When CaWO4 (I41/a, scheelite, Raman, Ag mode) is measured, the highest zone-centre phonon is 912 cm⁻¹. When MnWO4 (P2/c, wolframite, highest Raman-active mode, Ag; infrared modes not listed, 298 K) is measured, the highest zone-centre phonon is 885 cm⁻¹. Researchers measured ZnO (P63mc, wurtzite, E1 (LO)) and found that its highest zone-centre phonon is 595 cm⁻¹. Researchers measured Si0.5Ge0.5 (film, Si-Si LO mode, 150 nm layer on Si, 300 K) and found that its highest zone-centre phonon is 490 cm⁻¹. When MnF2 (P42/mnm, rutile, E_u LO mode; silent modes not observed, in the basal plane, 300 K) is measured, the highest zone-centre phonon is 530 cm⁻¹. Researchers measured ZnO (P63mc, wurtzite, E1 (LO)) and found that its highest zone-centre phonon is 583 cm⁻¹. When Co3O4 (Fd-3m, spinel, A1g, Raman-active modes only, 312 K) is measured, the highest zone-centre phonon is 691 cm⁻¹. Researchers measured Cu3VS4 (P-43m, cubic, F2 LO, 80 K) and found that its highest zone-centre phonon is 452.2 cm⁻¹. Researchers measured GaP (F-43m, zincblende, LO mode) and found that its highest zone-centre phonon is 403 cm⁻¹. When TiO2 (P42/mnm, rutile, B2g, highest Raman-active mode) is measured, the highest zone-centre phonon is 826 cm⁻¹. When LaB6 (A1g mode, highest of the Raman-active modes) is measured, the highest zone-centre phonon is 1256 cm⁻¹. Researchers measured TbB6 (Pm-3m, A1g mode) and found that its highest zone-centre phonon is 1298 cm⁻¹. Researchers measured Si (Fd-3m, diamond) and found that its highest zone-centre phonon is 519.5 cm⁻¹. Researchers measured GaN (P63mc, wurtzite, E1 LO, 300 K) and found that its highest zone-centre phonon is 741 cm⁻¹. Researchers measured GaN (P63mc, wurtzite, E1 (LO), 298 K) and found that its highest zone-centre phonon is 749 cm⁻¹. When CuGaS2 (I-42d, chalcopyrite, LO, B2 mode) is measured, the highest zone-centre phonon is 402 cm⁻¹. Researchers measured ZnO (E1 (LO)) and found that its highest zone-centre phonon is 595 cm⁻¹. Researchers measured ZrO2 (monoclinic, highest Raman-active mode) and found that its highest zone-centre phonon is 757 cm⁻¹. Researchers measured CuInS2 (I-42d, roquesite, LO, Γ4 symmetry, 4.5 K) and found that its highest zone-centre phonon is 352 cm⁻¹. Researchers measured C (Fd-3m, diamond) and found that its highest zone-centre phonon is 1331 cm⁻¹. Researchers measured Fe1.875Cr0.125O3 (R-3c, polycrystal, corundum, Eu LO mode, disorder-activated in Raman, 298 K) and found that its highest zone-centre phonon is 659 cm⁻¹.